Experimental results

CuCr2Se3Br was studied experimentally, and its unit cell equals a = 10.416 Å.
As measured, BPO4 (high-pressure trigonal, quartz form) is found to have a unit cell of a = 4.47 Å, c = 9.926 Å.